Experiments find that YbRu4B4 (I41/acd, LuRu4B4 type) has a unit cell of a = 7.427 Å, c = 14.962 Å.
Experiments find that Mn2Al4Si5O18 (Mn-indialite, beryl type) has a unit cell of a = 9.925 Å, c = 9.297 Å.
Experiment gives Dy2O2SO4 (powder, orthorhombic) a unit cell of a = 4.153 Å.
Experiments find that Fe3O4 (Fd-3m, magnetite, stoichiometric composition) has a unit cell of a = 8.397 Å.
Experiment gives Na (Im-3m, bcc, 293 K) a unit cell of a = 4.291 Å.
Experiments find that CoO (fcc lattice) has a unit cell of a = 4.27 Å.
Experiments find that Ni3Al (γ') has a unit cell of a = 3.57 Å.
Experiment gives CoGa5U (P4/mmm, HoCoGa5 type) a unit cell of a = 4.236 Å, c = 6.728 Å.
Experiment gives PtSe2 (P-3m1, CdI2 type) a unit cell of a = 3.73 Å, c = 5.07 Å.
Experiments find that NaMnCrF6 (P321) has a unit cell of a = 8.993 Å, c = 5.003 Å.
Experiments find that Y2Cu9Al8 (R-3m, Th2Zn17 type) has a unit cell of a = 8.79 Å, c = 12.84 Å.
Experiment gives Cs2RhF6 (trigonal) a unit cell of a = 6.19 Å, c = 5 Å.